Mo3P (α-V3S type, 298 K) by measurement -> density 9.07 g/cm³
Cu(NH3)4(NO3)2 by measurement -> density 1.9125 g/cm³
Ni (99% purity, annealed) by measurement -> density 8.9 g/cm³
MnS2 (hauerite) by measurement -> density 3.463 g/cm³
TlF (α) by measurement -> density 8.36 g/cm³
Na2HPO4(H2O)7 (monoclinic) by measurement -> density 1.6789 g/cm³
Cr2Te3 (hexagonal) by measurement -> density 7 g/cm³
ZnO (P63mc, zincite) by measurement -> density 5.5 g/cm³
V1.54B50 (tetragonal, theoretical density) by measurement -> density 2.6 g/cm³
Zn2Ti0.75Zr0.25O4 (α) by measurement -> density 5.28 g/cm³
AgBi3S5 (C2/m, pavonite, calculated from X-ray cell) by measurement -> density 6.8 g/cm³
Mo (initial density of shock-compression sample) by measurement -> density 10.2 g/cm³